## CaSO3(H2O)2 (298 K)
Measured results
heat capacity: 178.7 J/(mol K)

## MgSO4 (298.15 K)
Measured results
heat capacity: 98 J/(mol K)

## W (298 K)
Measured results
heat capacity: 23.5 J/(mol K)

## Zr (mean over the range, 273 to 373 K)
Measured results
heat capacity: 25.5 J/(mol K)

## Ir (at STP)
Measured results
heat capacity: 25 J/(mol K)

## KReO4 (298 K)
Measured results
heat capacity: 122.55 J/(mol K)

## Ce2(SO4)3(H2O)5 (Cc, monoclinic, 298 K)
Measured results
heat capacity: 552 J/(mol K)

## Sn (298 K)
Measured results
heat capacity: 27.7 J/(mol K)

## PbO (yellow)
Measured results
heat capacity: 49 J/(mol K)

## BiSe (298.15 K)
Measured results
heat capacity: 55.5 J/(mol K)

## As
Measured results
heat capacity: 25.5 J/(mol K)

## FeCO3 (298.15 K)
Measured results
heat capacity: 82.08 J/(mol K)

## Rb (Im-3m, bcc)
Measured results
heat capacity: 31 J/(mol K)

## CuFeS2 (chalcopyrite, mean over 0-100 C, 273 to 373 K)
Measured results
heat capacity: 100.6 J/(mol K)

## Si (crystalline, 300 K)
Measured results
heat capacity: 19.9 J/(mol K)

## Fe (constant pressure, 298 K)
Measured results
heat capacity: 24.8 J/(mol K)

## Se (amorphous, mean over temperature range, 291 to 311 K)
Measured results
heat capacity: 30.8 J/(mol K)

## Gd2O3 (monoclinic, 298 K)
Measured results
heat capacity: 106.6 J/(mol K)

## Cr3C2 (298 K)
Measured results
heat capacity: 99.3 J/(mol K)

## SnO2 (298 K)
Measured results
heat capacity: 52.75 J/(mol K)

## SiO2 (tridymite, 298 K)
Measured results
heat capacity: 44.4 J/(mol K)

## MoSi2 (tetragonal, 273 K)
Measured results
heat capacity: 63.6 J/(mol K)

## Sn (293 K)
Measured results
heat capacity: 27 J/(mol K)

## Be (298 K)
Measured results
heat capacity: 16.45 J/(mol K)

## TaB2 (P6/mmm, AlB2 type)
Measured results
heat capacity: 48.12 J/(mol K)

## Rh (300 K)
Measured results
heat capacity: 24.9 J/(mol K)

## SrTiO3 (298 K)
Measured results
heat capacity: 94.78 J/(mol K)

## (NH4)2HPO4 (298 K)
Measured results
heat capacity: 182 J/(mol K)

## Fe2O3 (R-3c, α, hematite, 298.15 K)
Measured results
heat capacity: 103.8 J/(mol K)

## C (graphite, 298 K)
Measured results
heat capacity: 8.29 J/(mol K)

## Bi2O3 (298 K)
Measured results
heat capacity: 113.5 J/(mol K)

## CaMg(SiO3)2 (diopside, 298 K)
Measured results
heat capacity: 166.5 J/(mol K)